Measurements on Se (red, monoclinic β) yield a density of 4.5 g/cm³. By experiment, one obtains for CeAl (rhombic) a density of 5.4 g/cm³. Measurements on MgCrO4(H2O)5 (triclinic) yield a density of 2 g/cm³. Measurements on WI2 (298 K) yield a density of 6.8 g/cm³.